compound	refractive index (measured)
Y3Al5O12 (Ia-3d, at 587.6 nm, garnet, Nd-doped laser crystal)	1.82